Experiments find that K2PdBr4 (2p3/2, for K) has a core-level binding energy of 293.2 eV.
Experiment gives LiF (F 1s, for F) a core-level binding energy of 686.4 eV.
Experiment gives Cr2O3 (film, 2p3/2, native oxide on Co-Cr coating, for Cr) a core-level binding energy of 576.5 eV.
Experiments find that K2Ru(NO)Cl5 (2p3/2, charging-corrected, relative to vacuum, for K) has a core-level binding energy of 296.1 eV.
Experiments find that Sr (4p, for Sr) has a core-level binding energy of 20 eV.
Experiment gives LiNi0.5Co0.2Mn0.3O2 (R-3m, powder, α-NaFeO2 type, 2p3/2, for Co) a core-level binding energy of 780.2 eV.
Experiments find that RbCl (3p3/2, for Rb) has a core-level binding energy of 239 eV.
Experiments find that Ni (Ni 2p3/2, referenced to C 1s 285.0 eV, for Ni) has a core-level binding energy of 853 eV.
Experiment gives S (2p3/2, for S) a core-level binding energy of 162.5 eV.
Experiments find that V (L1 (2s), relative to Fermi level, for V) has a core-level binding energy of 625.8 eV.
Experiments find that K3Cr(NO)(CN)5(H2O) (N 1s, NO group, for N) has a core-level binding energy of 401.4 eV.
Experiments find that Te (3d5/2, for Te) has a core-level binding energy of 572.7 eV.
Experiments find that CsPbIBr2 (film, α, 3d3/2, undoped, for Cs) has a core-level binding energy of 738.51 eV.
Experiments find that Yb (4s, for Yb) has a core-level binding energy of 480 eV.
Experiments find that Tl (5p1/2, for Tl) has a core-level binding energy of 94.6 eV.
Experiment gives Si (2s, from valence band top, for Si) a core-level binding energy of 149.7 eV.
Experiments find that BaTiO3 (ceramic, 2p3/2, for Ti) has a core-level binding energy of 457.9 eV.
Experiment gives AgO (O 1s, average of database entries, for O) a core-level binding energy of 529.1 eV.
Experiments find that BiVO4 (Bi 4f7/2, for Bi) has a core-level binding energy of 159.75 eV.
Experiments find that Ni70Au30 (3s1/2, for Ni) has a core-level binding energy of 110.1 eV.
Experiment gives Co3O4 (film, spinel, 2p3/2, for Co) a core-level binding energy of 780 eV.
Experiments find that Li2SO4 (1s, relative to Fermi level, for Li) has a core-level binding energy of 55.6 eV.
Experiments find that Al2O3 (film, 2p, thin oxide on Al metal, Fermi-edge referenced, for Al) has a core-level binding energy of 75.6 eV.
Experiment gives NaI (4d3/2, for I) a core-level binding energy of 53.5 eV.